- La0.5Sr0.5CrO3 (film, perovskite, Hall): hole mobility (measured) 0.04 cm²/(V s)
- Si (intrinsic, low-doping limit, 298 K): hole mobility (measured) 495 cm²/(V s)
- Se (P3121, gray, 298 K): hole mobility (measured) 5 cm²/(V s)
- CdTe (purest material, drift, 300 K): hole mobility (measured) 100 cm²/(V s)